For KEuSiS4, the band gap is around 1.72 eV.

Lanthanum disilicide (LaSi2) has no band gap: it is a metal.

For chromium disilicide, $E_g$ = 0.35 eV.

Manganese silicide (MnSi) has a band gap of 0 eV. It is a metal.

LaIrSi is a metallic conductor, and has no band gap.

The accepted value for the band gap of Ag2ZnSiS4 is 3.28 eV.